GaSe exhibits a band gap of approximately 2.05 eV.

Take the band gap of BaZnGeSe₄ to be 2.46 eV.